Reported measurements

Researchers measured Dy (polycrystal, 600 K) and found that its thermal conductivity is 12 W/(m K).